Reported measurements

According to lab measurements, AlN (P63mc, wurtzite, direct, 300 K) has a band gap of 6.2 eV.
According to lab measurements, Cu2ZnSnSe4 (I-4, kesterite, direct, approximate) has a band gap of 1.0 eV.
According to lab measurements, GaN (bulk) has a band gap of 3.4 eV.
In the laboratory, SrZnSiSe4 (orthorhombic) shows a band gap of 1.9 eV.
According to lab measurements, CdIn2Se4 (P-42m, α, indirect, photoconductivity) has a band gap of 1.6 eV.
In the laboratory, WO3 (n-type) shows a band gap of 2.7 eV.
According to lab measurements, CaSnS3 (film, orthorhombic) has a band gap of 1.7 eV.
In the laboratory, LiI shows a band gap of 5.9 eV.
According to lab measurements, InN has a band gap of 0.6 eV.
In the laboratory, Te (direct, from exponential fit to pressure dependence, optical transmission) shows a band gap of 0.3 eV.
In the laboratory, GaS (indirect, bulk) shows a band gap of 2.5 eV.
According to lab measurements, CdS (hexagonal) has a band gap of 2.5 eV.
In the laboratory, AlN (hexagonal) shows a band gap of 6.3 eV.
In the laboratory, AlAs (low temperature) shows a band gap of 2.2 eV.
According to lab measurements, BiOI has a band gap of 1.8 eV.
According to lab measurements, AlSb (ZnS type, 298 K) has a band gap of 1.5 eV.